Laboratory data

| compound | Curie temperature [K], experimental |
|---|---|
| Sr2CrWO6 (B-site ordered perovskite) | 453 |
| V0.6Cr2.4S4 (C2/m, monoclinic) | 7 |
| La0.67Ca0.165Sr0.165MnO3 (perovskite) | 332 |
| MnSi (P213, film, B20, textured film on Si(111), flash-lamp annealed) | 41 |
| Gd1.3Ce0.7Fe17 (R-3m, rhombohedral Th2Zn17 type) | 293 |
| GdCo12B6 (R-3m) | 158 |
| Fe(Fe(CN)6)(H2O)4 (Prussian blue analogue) | 22.6 |
| GaFeO3 (Pna21, orthorhombic) | 210 |
| CoS2 (from onset of rapid susceptibility rise) | 124 |
| Zn0.5Ni0.5Fe2O4 | 543 |
| Fe0.105Ni0.895 (approximate, well-annealed) | 760 |
| DyTiO3 (perovskite) | 60 |